[experimental] Al65Cu20Co15 (decagonal quasicrystal, along periodic axis, along c, 298 K): Seebeck coefficient = 4.5 μV/K
[experimental] FeNi2S4 (298 K): Seebeck coefficient = -5 μV/K
[experimental] Ir (300 K): Seebeck coefficient = 0.86 μV/K
[experimental] Zn: Seebeck coefficient = 1.5 μV/K
[experimental] Mo (older Pb reference scale, 80 K): Seebeck coefficient = -0.2 μV/K
[experimental] Be (1000 K): Seebeck coefficient = 7.9 μV/K
[experimental] Rh (373.1 K): Seebeck coefficient = 0.82 μV/K
[experimental] Bi2Te2.79Se0.21 (polycrystal, 6e+19 carriers per cm³, n-type, ball milled 15 h, hot pressed or annealed 350 C): Seebeck coefficient = -110 μV/K